composition & method & unit cell \\
\hline
Nb2O5 (H, α-monoclinic) & experiment & b = 3.82 Å \\
MgCr2O4 (Fd-3m, picrochromite) & experiment & a = 8.337 Å \\
KFeF4 (orthorhombic, 298 K) & experiment & a = 7.76 Å \\
Ca2(HSiO4)(OH) (α-dicalcium silicate hydrate) & experiment & a = 9.476 Å, b = 9.198 Å, c = 10.648 Å \\
BeAl2O4 & experiment & a = 9.402 Å, b = 5.475 Å, c = 4.426 Å \\
CdSe0.65Te0.35 (F-43m, powder, zincblende, minor cubic phase in hexagonal sample) & experiment & a = 6.24 Å \\
Bi2Sr2Ca2Cu3O10 (Bi-2223, pseudo-tetragonal) & experiment & a = 3.8 Å, c = 37.1 Å \\
Ni54.4Mn20.5Ga25.1 (polycrystal, tetragonal non-modulated martensite, cubic-derived axes, c/a above 1, 298 K) & experiment & a = 5.469 Å, c = 6.515 Å \\
CdGeO3 (monoclinic) & experiment & a = 10.6 Å, b = 5.36 Å, c = 9.73 Å \\
NaClO3 (cubic) & experiment & a = 6.583 Å \\
NbC (ceramic, as sintered, with 0.26 wt% N) & experiment & a = 4.47 Å \\
C60 (fcc fullerite, after compression at 7 GPa and unloading; about 5% C70 in starting powder) & experiment & a = 13.96 Å \\
La0.85Sr0.15Ga0.9Mg0.1O3 (orthorhombic) & experiment & a = 5.528 Å, b = 5.509 Å, c = 7.777 Å \\
Li2GeO3 (orthorhombic) & experiment & a = 9.625 Å, c = 4.815 Å \\
RbSH (Fm-3m, β (rock salt), 470 K) & experiment & a = 6.94 Å \\
Ni60Al9B31 (Fm-3m, D8_4 type (cubic)) & experiment & a = 10.55 Å \\